Values from experiment

MgCa5Cu2(UO2)4(CO3)12(H2O)33 (paddlewheelite) | lab-measured | monoclinic angle β 90 °
Pb3Sb8S15 (fülöppite) | lab-measured | monoclinic angle β 95 °
PtCl4(SCl2)2 | lab-measured | monoclinic angle β 100 °
Fe2(CO3)(OH)2 (powder, chukanovite) | lab-measured | monoclinic angle β 98 °
Na2Mg3Al2Si8O22(OH)2 (glaucophane I, 298 K) | lab-measured | monoclinic angle β 103 °
Al0.58Li0.32MnO2(OH)2 (lithiophorite, monoclinic) | lab-measured | monoclinic angle β 100 °
NH4Ga(BP2O8(OH)) (monoclinic) | lab-measured | monoclinic angle β 103 °
K4Na2TeO6 | lab-measured | monoclinic angle β 123 °
Na2Sr2Al2PO4F9 (bøggildite) | lab-measured | monoclinic angle β 108 °
WCl5 | lab-measured | monoclinic angle β 96 °
NaCa2Al5Si13O36(H2O)16 (stilbite, monoclinic) | lab-measured | monoclinic angle β 128 °
SmTaO4 | lab-measured | monoclinic angle β 96 °
NH4Sm(SO4)2(H2O)4 (monoclinic) | lab-measured | monoclinic angle β 97 °
Ca2P4O12(H2O)4 (monoclinic) | lab-measured | monoclinic angle β 107 °
(NH4)2As2F8O2 | lab-measured | monoclinic angle β 104 °
K0.996Ga1.038Sn0.963Se4 (β, monoclinic) | lab-measured | monoclinic angle β 99 °
Na3Mn4Te6 | lab-measured | monoclinic angle β 92 °
NaSr3Al3F16 (jarlite) | lab-measured | monoclinic angle β 102 °
Ca3Mn4(OH)6(H2O)3(PO4)4 (robertsite) | lab-measured | monoclinic angle β 96 °
Ni3Sn4 (Ni3Sn4 type) | lab-measured | monoclinic angle β 104 °
Nd2Ti2O7 | lab-measured | monoclinic angle β 98 °
Y2SiO5 (monoclinic C) | lab-measured | monoclinic angle β 122 °
Er(PO3)3 (monoclinic Pm form) | lab-measured | monoclinic angle β 92 °
Ca2Fe5(Si8O22)(OH)2 (ferrotremolite, tremolite type) | lab-measured | monoclinic angle β 104 °